Reported measurements

Measurements on TlCl0.7Br0.3 (KRS-6, nominal composition, 329 K) yield a thermal conductivity of 0.715 W/(m K).
Measurements on Zr0.5Hf0.5CoSn0.2Sb0.8 (F-43m, half-Heusler, lattice part, before nanostructuring by ball milling, 700 K) yield a thermal conductivity of 3.7 W/(m K).
Measurements on BeO (ceramic, 1273 K) yield a thermal conductivity of 19 W/(m K).
Measurements on Nb (293 K) yield a thermal conductivity of 54.4 W/(m K).
By experiment, one obtains for ThS (corrected to 100% density, 348 K) a thermal conductivity of 46.8 W/(m K).
Measurements on Y3Al5O12 (ceramic, garnet, 100 K) yield a thermal conductivity of 38 W/(m K).
Measurements on MgAl2O4 (ceramic, spinel, 0% porosity, 873 K) yield a thermal conductivity of 7.95 W/(m K).
Measurements on Ba8Ga16.6Sn29.4 (clathrate-VIII, p-type, 150 K) yield a thermal conductivity of 1 W/(m K).